Q: What core-level binding energy has been measured for K2CrO4 (2p3/2, for Cr)?
A: 579.4 eV.

Task: give the experimental result for V2O5 (O 1s, as-received, for O).
Answer: core-level binding energy 530.2 eV

Task: give the experimental result for CuAu3 (4d3/2, for Au).
Answer: core-level binding energy 352.7 eV

Task: give the experimental result for Gd (4p3/2, for Gd).
Answer: core-level binding energy 271 eV